Measured properties

[experimental] CoCO3 (R-3c, canted, weak ferromagnetism): magnetic order = antiferromagnetic
[experimental] Eu (bcc, helical): magnetic order = antiferromagnetic
[experimental] GdBa2Cu3O7 (Gd moments): magnetic order = antiferromagnetic
[experimental] CaCrO3 (perovskite, with weak ferromagnetic component): magnetic order = antiferromagnetic
[experimental] U0.5Th0.5Sb: magnetic order = ferromagnetic
[experimental] Fe (γ): magnetic order = antiferromagnetic
[experimental] FeS (hexagonal layer): magnetic order = antiferromagnetic
[experimental] CuSiO3(H2O) (R-3, polycrystal, dioptase): magnetic order = antiferromagnetic
[experimental] MnO2 (MnF2 type, helical, incommensurate pitch): magnetic order = antiferromagnetic
[experimental] Mn3GaC (polycrystal, cubic antiperovskite, below first-order FM-AFM transition at 178 K): magnetic order = antiferromagnetic
[experimental] CaCu3Fe2Re2O12 (quadruple perovskite): magnetic order = ferrimagnetic
[experimental] ThFe5 (P6/mmm, CaCu5 type): magnetic order = ferrimagnetic
[experimental] FeOOH (β, non-stoichiometric, contains halide and water): magnetic order = antiferromagnetic
[experimental] LaMnO3 (Pnma, ceramic, orthorhombic perovskite, argon annealed, with weak ferromagnetism): magnetic order = antiferromagnetic
[experimental] ErNi2B2C (coexisting with superconductivity): magnetic order = antiferromagnetic
[experimental] CeB6 (coexisting with quadrupolar ordering): magnetic order = antiferromagnetic
[experimental] Pr0.7Ca0.3MnO3: magnetic order = antiferromagnetic
[experimental] ErRh4B4 (below 0.93 K): magnetic order = ferromagnetic
[experimental] Sr0.73CuO2 (long-range 3D order below 10 K): magnetic order = antiferromagnetic
[experimental] CrI3 (monolayer, 15 K): magnetic order = ferromagnetic
[experimental] TbCo2Si2: magnetic order = antiferromagnetic
[experimental] Mn3Rh (triangular structure): magnetic order = antiferromagnetic
[experimental] NaFe3(SO4)2(OH)6 (R-3m, jarosite, planar q=0 120° structure, k=(0,0,3/2), low temperature): magnetic order = antiferromagnetic
[experimental] EuO: magnetic order = ferromagnetic
[experimental] UNi0.7Fe0.3Al: magnetic order = ferromagnetic
[experimental] CrO2 (rutile): magnetic order = ferromagnetic
[experimental] Y2BaCuO5 (powder): magnetic order = antiferromagnetic
[experimental] CePt2Sn2 (polycrystal, monoclinically distorted tetragonal): magnetic order = antiferromagnetic
[experimental] NdRu2Ge2 (below 10 K; antiferromagnetic from 10 to 17 K): magnetic order = ferromagnetic
[experimental] UPb3: magnetic order = antiferromagnetic
[experimental] CeSi1.83: magnetic order = ferromagnetic
[experimental] Mn0.9Zn1.4Sn0.7O4 (Fd-3m, spinel): magnetic order = ferrimagnetic